{"formula": "V2O5 (zone-refined, high purity)", "source": "measured", "melting point [°C]": 690}
{"formula": "SbSn (incongruent, peritectic decomposition)", "source": "measured", "melting point [°C]": 425}
{"formula": "Rb2Cr5F17 (incongruent)", "source": "measured", "melting point [°C]": 1135}
{"formula": "Hg3Te2Br2", "source": "measured", "melting point [°C]": 580}
{"formula": "Al12Mg17", "source": "measured", "melting point [°C]": 460}
{"formula": "CeO2 (Fm-3m, fluorite)", "source": "measured", "melting point [°C]": 2725}
{"formula": "YBr3", "source": "measured", "melting point [°C]": 904}
{"formula": "LiB3O5 (orthorhombic)", "source": "measured", "melting point [°C]": 834}
{"formula": "EuF3 (Pnma, YF3 type)", "source": "measured", "melting point [°C]": 1276}
{"formula": "SnF2", "source": "measured", "melting point [°C]": 212}
{"formula": "AgGaSe2", "source": "measured", "melting point [°C]": 883}
{"formula": "PbO (orthorhombic)", "source": "measured", "melting point [°C]": 886}
{"formula": "WB2", "source": "measured", "melting point [°C]": 2365}
{"formula": "Mn(ReO4)2", "source": "measured", "melting point [°C]": 861}
{"formula": "TiC (Fm-3m, δ, B1 type, congruent)", "source": "measured", "melting point [°C]": 3150}
{"formula": "Cs (bcc)", "source": "measured", "melting point [°C]": 28.44}
{"formula": "Ag (International Temperature Scale of 1948)", "source": "measured", "melting point [°C]": 960.8}
{"formula": "Pb2O(SO4) (C2/m, lanarkite)", "source": "measured", "melting point [°C]": 975}
{"formula": "Ca3(PO4)2 (crystalline form)", "source": "measured", "melting point [°C]": 1720}
{"formula": "Y3Si5", "source": "measured", "melting point [°C]": 1640}
{"formula": "TiC", "source": "measured", "melting point [°C]": 3000}
{"formula": "H3PO4 (orthorhombic)", "source": "measured", "melting point [°C]": 42.35}
{"formula": "MnBr2(H2O)4 (with some decomposition)", "source": "measured", "melting point [°C]": 64}
{"formula": "Sr2Pb (congruent)", "source": "measured", "melting point [°C]": 970}